Laboratory data

[measured] ThSe (Fm-3m, NaCl type, stoichiometric composition): melting point = 1880 °C